As measured, ZnO (P63mc, at 400 nm, wurtzite, in the basal plane) is found to have a refractive index of 2.2.
YLiF4 (at 633 nm) was studied experimentally, and its refractive index equals 1.5.